Reported measurements

formula & method & monoclinic angle β [°] \\
\hline
Cu2P2O7 (β, 373 K) & experiment & 108.85 \\
K0.58Na0.42AlSi3O8 (monoclinic feldspar) & experiment & 116.09 \\
Na3Mn4Te6 & experiment & 91.97 \\
MnO(OH) (manganite) & experiment & 90 \\